[experimental] Hf (β (bcc), for Hf): activation energy of diffusion = 159.2 kJ/mol
[experimental] Nb0.08Ni0.92 (polycrystal, for Ni, 1303 to 1503 K): activation energy of diffusion = 260.4 kJ/mol
[experimental] Cr0.111Fe0.259Ni0.630 (polycrystal, for Fe, 1286 to 1536 K): activation energy of diffusion = 276.5 kJ/mol
[experimental] Ni (polycrystal, for Au): activation energy of diffusion = 272.1 kJ/mol
[experimental] Ca9NaMg(PO4)7 (merrillite, 3He, natural meteoritic sample, proton-bombarded, for He): activation energy of diffusion = 136 kJ/mol
[experimental] TiN (δ, N composition range varies with temperature, for N): activation energy of diffusion = 376.8 kJ/mol
[experimental] ZrO2 (for O, 873 to 1273 K): activation energy of diffusion = 189.7 kJ/mol
[experimental] Ag (for Ru, 1066 to 1219 K): activation energy of diffusion = 276 kJ/mol
[experimental] Fe0.98Zn0.02 (interdiffusion, for Zn, 1068 to 1169 K): activation energy of diffusion = 256.2 kJ/mol
[experimental] Ir (for Ir, 2298 to 2937 K): activation energy of diffusion = 438.3 kJ/mol
[experimental] Fe0.649Cr0.161Ni0.190 (fcc, for Ni): activation energy of diffusion = 300 kJ/mol
[experimental] Fe (Im-3m, polycrystal, α, paramagnetic, for Mn, 1073 to 1173 K): activation energy of diffusion = 219.8 kJ/mol
[experimental] Ni (protium, absence of trapping, for H): activation energy of diffusion = 39.5 kJ/mol
[experimental] Fe (Fm-3m, austenite (fcc), for N): activation energy of diffusion = 168.6 kJ/mol
[experimental] Co0.1Ni0.9 (chemical interdiffusion, for Ni, 1153 to 1573 K): activation energy of diffusion = 284.7 kJ/mol
[experimental] Fe0.55Mn0.45 (γ, chemical interdiffusion coefficient, for Mn, 1283 to 1523 K): activation energy of diffusion = 291 kJ/mol